Reported measurements

composition & method & diffusion coefficient [cm²/s] \\
\hline
GaAs (approximate value, for C, 1173 K) & experiment & 6e-15 \\
Ge (for Zn, 1073 K) & experiment & 1e-12 \\
MoO3 (film, CVD at 200 C, precursor/O2 ratio 1/28, as deposited, for Li) & experiment & 5.3e-12 \\
Ba0.5Sr0.5Co0.8Fe0.2O3 (perovskite, chemical diffusion, 0.02 bar O2, oxygen-deficient, for O, 973 K) & experiment & 1e-05 \\
La0.65Sr0.35MnO3 (perovskite, D*, oxygen-deficient composition, for O, 1173 K) & experiment & 4e-14 \\
MnO (self-diffusion, for Mn, 1273 K) & experiment & 1e-10 \\
Be (volume diffusion, 300 h anneal, for C, 620 K) & experiment & 5.2e-14 \\
Cr9.2Ni79Co11.8 (fcc, ternary interdiffusion, main coefficient, Co as solvent, solvent-fixed frame, for Cr, 1573 K) & experiment & 1.25e-09 \\